Values from experiment

compound, source, thermal conductivity [W/(m K)]
Zn (500 K), experimental, 110
"YVO4 (I41/amd, undoped, approximate literature average, along c)", experimental, 9.5
"Cu (polycrystal, high-conductivity copper, 293 K)", experimental, 385
Ta (273 K), experimental, 57
"C (diamond, approximate, fairly pure crystal, 298 K)", experimental, 2000
"AlN (polycrystal, 300 K)", experimental, 67
"C (Fd-3m, diamond, synthetic, isotopically enriched, 0.1% 13C, 104 K)", experimental, 41000
"AlN (ceramic, typical value, 298 K)", experimental, 180
"MgO (periclase, 373 K)", experimental, 50
"C (Fd-3m, diamond, type IIb, 150 K)", experimental, 3300
"Al6Si2O13 (mullite, 298 K)", experimental, 6
CaF2 (298 K), experimental, 11